CuAlS2 (300 K) | measured | optical gap 3.49 eV
CdSe0.65Te0.35 (film, approximate effective gap, n-type polycrystalline painted film, photoelectrode spectral response) | measured | optical gap 1.45 eV
CuGaS2 (I-42d, film, chalcopyrite, direct, optical transmittance derivative) | measured | optical gap 2.42 eV
Bi2O3 (P-421c, film, β, UV-Vis absorption) | measured | optical gap 2.34 eV
PbS (bulk) | measured | optical gap 0.41 eV
Si0.9H0.1 (amorphous, film, a-Si:H, 10% hydrogen, approximate) | measured | optical gap 1.8 eV
Zr(OH)4 (film, indirect, outer layer of anodic film on Zr, photocurrent spectroscopy) | measured | optical gap 2.75 eV
CoGa2O4 (spinel, optical absorption) | measured | optical gap 3.55 eV
Fe2O3 (film, direct, spray-pyrolysed film, optical absorption) | measured | optical gap 2.16 eV
ZnO (film, Al-doped, sputtered from ZnO + 1 wt% Al2O3 target, 0.05% F2 in gas, Tauc plot) | measured | optical gap 3.63 eV
Ga2O3 (R-3c, α, corundum) | measured | optical gap 5.3 eV
TiO2 (film, undoped film, from (F(R)E)^1/2 plot, diffuse reflectance) | measured | optical gap 3.3 eV
ZnO (P63mc, film, wurtzite, direct, doped 0.2 at.% Er, sputtered at 500 C, optical absorption) | measured | optical gap 3.28 eV
CdS (optical, 300 K) | measured | optical gap 2.5 eV
LaSF (tetragonal, PbFCl type, diffuse reflectance) | measured | optical gap 3.0 eV
Ga2O3 (β, direct absorption edge, E parallel to a, undoped (001) substrate, polarized transmittance, along a, 298 K) | measured | optical gap 4.55 eV